Laboratory data

- YbVO3 (for Yb, 4.2 K): hyperfine field (measured) 738 kOe
- Fe3O4 (spinel, Fe3+ on A sites, for Fe, 300 K): hyperfine field (measured) 495 kOe
- Cr2O3 (for Cr, 1.6 K): hyperfine field (measured) 292.7 kOe
- Fe0.96Co0.04 (film, Fe with one Co in first two shells, electrodeposited, for Fe): hyperfine field (measured) 345 kOe
- Fe3O4 (octahedral Fe2+, for Fe, 50 K): hyperfine field (measured) 465 kOe
- LuFe2 (Fd-3m, polycrystal, MgCu2 type, single field value, easy direction [uuw], for Fe, 80 K): hyperfine field (measured) 214.6 kOe
- Fe (Im-3m, polycrystal, bcc, for Fe, 300 K): hyperfine field (measured) 330 kOe
- Fe (α, for Fe, 77 K): hyperfine field (measured) 337 kOe
- Cd0.4Fe2.6O4 (Fd-3m, polycrystal, spinel, A (tetrahedral) site, for Fe, 298 K): hyperfine field (measured) 478 kOe
- Fe (pure host, Fe57, for Fe, 0 K): hyperfine field (measured) 340 kOe
- AgFe2S3 (argentopyrite, six-peak spectrum 2, for Fe, 300 K): hyperfine field (measured) 279 kOe
- FeOOH (Pnma, goethite, for Fe, 77 K): hyperfine field (measured) 504 kOe
- LiFePO4 (olivine, for Fe, 48 K): hyperfine field (measured) 26.2 kOe
- Ho0.40Lu0.60 (low temperature, in 37.2 kOe applied field, for Ho): hyperfine field (measured) 6128 kOe
- ErFeO3 (distorted perovskite, extrapolated to 0 K, for Fe, 0 K): hyperfine field (measured) 546 kOe
- Fe3C (Pnma, cementite (θ), synthesized, for Fe, 298 K): hyperfine field (measured) 208 kOe